{"formula": "V2O3 (coincides with metal-semiconductor transition)", "source": "lab-measured", "Néel temperature [K]": 150}
{"formula": "Bi0.5Ca0.5MnO3 (Pnma, orthorhombic perovskite, approximate, from broad magnetization maximum)", "source": "lab-measured", "Néel temperature [K]": 150}
{"formula": "MnBr2(H2O)4 (in 8 kOe field along c, not zero field)", "source": "lab-measured", "Néel temperature [K]": 1.83}
{"formula": "Pr0.9Rh4Sb10.2Sn1.8 (Im-3, filled skutterudite)", "source": "lab-measured", "Néel temperature [K]": 3.5}
{"formula": "PbFe0.66W0.33O3 (perovskite, approximate)", "source": "lab-measured", "Néel temperature [K]": 343}
{"formula": "Tm (oscillating z-component structure below this)", "source": "lab-measured", "Néel temperature [K]": 56}
{"formula": "CePdAl", "source": "lab-measured", "Néel temperature [K]": 2.7}
{"formula": "CsMnF4(H2O)2 (canted, weak ferromagnetic moment; from susceptibility peak)", "source": "lab-measured", "Néel temperature [K]": 1.55}
{"formula": "LaMn3Mn4O12 (A-site ordered perovskite, A'-site Mn sublattice)", "source": "lab-measured", "Néel temperature [K]": 21}
{"formula": "UPt3", "source": "lab-measured", "Néel temperature [K]": 5.8}
{"formula": "NiBr2(H2O)2 (upper of two transitions, other at 5.79 K)", "source": "lab-measured", "Néel temperature [K]": 6.23}
{"formula": "Cr (bulk)", "source": "lab-measured", "Néel temperature [K]": 310}